Measured properties

AlP (cubic) was studied experimentally, and its zone-centre LO phonon equals 15 THz.
As measured, Si (Fd-3m, diamond) is found to have a zone-centre LO phonon of 16 THz.
GaSb (cubic) was studied experimentally, and its zone-centre LO phonon equals 7.2 THz.